formula & method & refractive index \\
\hline
S (at 589 nm, α, rhombic, greatest principal value, 298 K) & experiment & 2.2454 \\
MgSO4(H2O) (C2/c, at 589 nm, kieserite, least principal value) & experiment & 1.52 \\
Na0.408Ca0.592Al1.592Si2.408O8 (at 589 nm, plagioclase (labradorite), low temperature modification, middle principal value) & experiment & 1.5615 \\
MgCl2(H2O)6 (C2/m, at 589 nm, bischofite, least principal value) & experiment & 1.498 \\
CaMgSi2O6 (at 589 nm, diopside, middle principal value) & experiment & 1.6776 \\
(UO2)(MoO4)(H2O)4 (P21/c, at 589 nm, umohoite, greatest principal value) & experiment & 1.915 \\
Cr2(SO4)3(H2O)8 (at 589 nm) & experiment & 1.56 \\
Al2(SO4)3(H2O)14 (at 589 nm, meta-alunogen, middle principal value) & experiment & 1.473 \\
ZnSe (at 476 nm, 300 K) & experiment & 2.826 \\
Cu2Pb5(SO4)3(CO3)(OH)6 (Pmn21, at 589 nm, caledonite, middle principal value) & experiment & 1.866 \\
NaAlSi3O8 (P-1, albite, average index) & experiment & 1.529 \\
K6Nd4(SO4)9(H2O)8 (C2/c, at 488 nm, monoclinic, least principal value, 298 K) & experiment & 1.551 \\